| formula | magnetic order, experimental |
|---|---|
| Ba3Fe2ReO9 (hexagonal perovskite) | ferrimagnetic |